Measured properties

[measured] NbB2 (calorimetric): Debye temperature = 606 K
[measured] LaCl3 (from data below 20 K, calorimetric): Debye temperature = 119 K
[measured] Zn (from heat capacity near T = half theta, calorimetric): Debye temperature = 250 K
[measured] CdF2 (Fm-3m, CaF2 type, elastic): Debye temperature = 328 K